[measured] Pt (general grain boundary, not twin): grain-boundary energy = 1 J/m²
[measured] Fe (grain boundary): grain-boundary energy = 0.78 J/m²
[measured] Al (polycrystal, average high-angle boundary, free energy, 723 K): grain-boundary energy = 0.32 J/m²
[measured] Ni (coherent twin boundary): grain-boundary energy = 0.043 J/m²
[measured] Cu (polycrystal, average high-angle boundaries, 1198 K): grain-boundary energy = 0.62 J/m²
[measured] Ag (general grain boundary, 1223 K): grain-boundary energy = 0.38 J/m²
[measured] Pt (average over unspecified grain boundaries, 1573 K): grain-boundary energy = 0.66 J/m²
[measured] Ni (general grain boundary, not twin): grain-boundary energy = 0.87 J/m²
[measured] Fe (γ, high-angle boundary, from groove-angle ratio and measured surface energy, 1373 K): grain-boundary energy = 0.78 J/m²
[measured] Ag (high-angle): grain-boundary energy = 0.4 J/m²